Experimental results

Task: give the experimental result for TiN2.3 (film, approximate, overstoichiometric sputtered film).
Answer: resistivity 150 μΩ cm

Q: What resistivity has been measured for NiSi (film)?
A: 20 μΩ cm.